Reported measurements

By experiment, one obtains for Ag2S (298 K) a density of 7.326 g/cm³.

By experiment, one obtains for Na (Im-3m, bcc) a density of 1.01 g/cm³.

By experiment, one obtains for Zn (approximate value, 373 K) a density of 7.1 g/cm³.

Measurements on CsBa2GeS4Cl (monoclinic, calculated from X-ray cell) yield a density of 4.077 g/cm³.